Values from experiment

By experiment, one obtains for Zn3N2 (Ia-3, anti-Mn2O3 type) a unit cell of a = 9.78 Å.

By experiment, one obtains for EuOBr (P4/nmm, PbFCl type) a unit cell of c = 8.015 Å.